Laboratory data

Na0.6VSe2 (R3m, type I, Na0.55TiS2 type, X-ray density, 300 K) | experimental | density 4.76 g/cm³